[lab-measured] MgF2 (polycrystal, at 587.6 nm, hot-pressed, Irtran 1): refractive index = 1.4
[lab-measured] Cu (at 405 nm, bulk sample): refractive index = 1.1